{"formula": "Co3S4 (Fd-3m, at 700 nm, linnaeite)", "source": "measured", "reflectance [%]": 47.9}
{"formula": "Mo (at 476.8 nm)", "source": "measured", "reflectance [%]": 58.2}
{"formula": "Cu9S5 (at 589 nm, digenite)", "source": "measured", "reflectance [%]": 21}
{"formula": "Al (at 6000 nm, polished surface, 599 K)", "source": "measured", "reflectance [%]": 96.4}
{"formula": "InAs (at 619.9 nm)", "source": "measured", "reflectance [%]": 37}
{"formula": "Ir (at 488 nm)", "source": "measured", "reflectance [%]": 67}
{"formula": "Cu6SnMoS8 (at 589 nm, hemusite)", "source": "measured", "reflectance [%]": 24.2}
{"formula": "C (Fd-3m, at 589.3 nm, diamond, 293 K)", "source": "measured", "reflectance [%]": 17.2}